Q: What linear thermal expansion coefficient has been measured for Ge (diamond cubic, 298 K)?
A: 5.7 10⁻⁶/K.

Q: What linear thermal expansion coefficient has been measured for ZrScMo2VO12 (orthorhombic, Pbcn setting, along c)?
A: -7.05 10⁻⁶/K.

Task: give the experimental result for BeO (ceramic, nominally 99.5% pure, 298 to 1073 K).
Answer: linear thermal expansion coefficient 8.5 10⁻⁶/K

Task: give the experimental result for LiF (652.6 K).
Answer: linear thermal expansion coefficient 48.58 10⁻⁶/K

Task: give the experimental result for Fe4N (cubic).
Answer: linear thermal expansion coefficient 9 10⁻⁶/K

Task: give the experimental result for GeSe4 (amorphous, bulk glass).
Answer: linear thermal expansion coefficient 24.8 10⁻⁶/K

Q: What linear thermal expansion coefficient has been measured for Be (commercial substrate grade)?
A: 11.5 10⁻⁶/K.

Q: What linear thermal expansion coefficient has been measured for Mo (2400 K)?
A: 11.43 10⁻⁶/K.